Measured properties

[measured] BaSi2O5 (at 589 nm, sanbornite, middle principal value): refractive index = 1.617
[measured] LaF3 (film, at 550 nm, evaporated on 300 C substrate): refractive index = 1.65
[measured] MgSO4 (Cmcm, at 589 nm, orthorhombic, single value): refractive index = 1.56
[measured] (K2S5O6)2(H2O)3 (at 589 nm, greatest principal value, 298 K): refractive index = 1.655
[measured] K2Pt(NO2)2Br2Cl2 (middle principal value): refractive index = 1.801
[measured] KTa0.65Nb0.35O3 (285 to 310 K): refractive index = 2.287
[measured] BaF2 (film, representative value for 1-8 um): refractive index = 1.46
[measured] MgCl2 (at 589 nm, hexagonal, greatest principal value): refractive index = 1.675
[measured] (ZrO2)0.668(Yb2O3)0.332: refractive index = 2.17
[measured] NaNO3 (at 589 nm, soda-niter, along c): refractive index = 1.3361
[measured] Al2O3 (film, laser CVD at 400 C, Al:O 0.69): refractive index = 1.63
[measured] ZnS (at 589 nm, α, hexagonal, least principal value): refractive index = 2.356
[measured] RbH2AsO4 (at 300 nm, tetragonal, along c): refractive index = 1.5718
[measured] Al(OH)3 (at 589 nm, gibbsite, greatest principal value): refractive index = 1.59
[measured] V (at 124 nm): refractive index = 0.91
[measured] InP (photonic waveguide material): refractive index = 3.1
[measured] BaFe8(AsO4)6(OH)8(H2O)14 (at 589 nm, barium pharmacosiderite, tetragonal, least principal value): refractive index = 1.718
[measured] MgCO3 (at 589 nm, magnesite, along c): refractive index = 1.51
[measured] In0.44Sn0.03O0.53 (amorphous, film, at 422 nm, 200 nm film, UV-assisted PLD): refractive index = 2.1
[measured] Ca2MgSi2O7 (at 589 nm, akermanite, in the basal plane): refractive index = 1.631
[measured] SrVSi2O7 (Cmcm, at 589 nm, haradaite, greatest principal value): refractive index = 1.73
[measured] CdS (film, at 600 nm, deposited at 30 C): refractive index = 2.5
[measured] CaZn5Fe2(AsO4)6(H2O)14 (at 589 nm, least principal value): refractive index = 1.628
[measured] Al2SiO5 (at 589 nm, andalusite, natural gem, greatest principal value): refractive index = 1.643